Q: What heat of fusion has been measured for HfCl4?
A: 18 kcal/mol.

Task: give the experimental result for Y.
Answer: heat of fusion 2.732 kcal/mol